Experimental results

Experiment gives Ni (typical value) a work function of 5.2 eV.